NaInSnS4 (powder, hexagonal, indexed on cell with tripled c) | experimental | unit cell a = 3.72 Å, c = 25.67 Å
Po (cubic) | experimental | unit cell a = 3.35 Å
CoO (Fm-3m, rock salt) | experimental | unit cell a = 4.25 Å
UBe12.9B0.1 (as cast) | experimental | unit cell a = 10.25 Å
ZnSe (F-43m, zincblende, 298 K) | experimental | unit cell a = 5.65 Å
Pd (powder, fcc, 298 K) | experimental | unit cell a = 3.89 Å
SrCo0.4Al0.4Fe11.2O19 (P63/mmc, powder, M-type hexagonal, heated at 650 C, alpha-Fe2O3 also present, 298 K) | experimental | unit cell a = 5.88 Å, c = 23.04 Å
K0.37Rb0.63Cl (powder) | experimental | unit cell a = 6.48 Å
InNMn3 (cubic, 298 K) | experimental | unit cell a = 4.02 Å
Li2PrP2 (hexagonal) | experimental | unit cell a = 4.19 Å, c = 6.83 Å
TbP (Fm-3m, NaCl type) | experimental | unit cell a = 5.69 Å
Cu2NiGeS4 (orthorhombic) | experimental | unit cell c = 5.23 Å
Nd (Im-3m, bcc, high-temperature phase, above 863 C) | experimental | unit cell a = 4.13 Å
Sr(Mg0.5Te0.5)O3 (Fm-3m, (NH4)3FeF6 type) | experimental | unit cell a = 7.94 Å
Ca(Ni0.5Re0.5)O3 (perovskite type, orthorhombic) | experimental | unit cell a = 5.45 Å, b = 7.67 Å, c = 5.55 Å
Na2SnF6 (P42/mnm, trirutile) | experimental | unit cell a = 5.06 Å, c = 10.11 Å